| formula | bond length [Å], lab-measured |
|---|---|
| NaNO2 (for N-O, 423 K) | 1.236 |
| Ca5(PO4)3OH (P63/m, hydroxyapatite, mean of nine, Ca1 site, for Ca-O) | 2.555 |
| CsMgCl3 (mean octahedral M-X distance, for Mg-Cl) | 2.496 |
| Cs6Mo24Se26 (R-3, within Mo(4) triangle, for Mo-Mo) | 2.66 |
| Ar (Fm-3m, fcc, for Ar-Ar) | 3.7477 |
| Na8Al6Si6O24I2 (sodalite, for Na-O) | 2.383 |
| Ni81B19 (amorphous, mean distance from partial pair distribution, for Ni-Ni) | 2.52 |
| Ca1.11Mn0.89(CO3)2 (R-3, kutnahorite, natural, substantially ordered, for C-O) | 1.296 |
| LaAlO3 (R-3c, rhombohedral perovskite, for Al-O, 298 K) | 1.9 |
| Ca7Si16O38(OH)2 (K-phase, average over silicate tetrahedra, for Si-O) | 1.598 |
| PbMo6S8 (R-3, Chevrel phase, average of four intracluster distances, for Mo-S) | 2.454 |
| In2Se3 (wurtzite type, for In-Se) | 2.51 |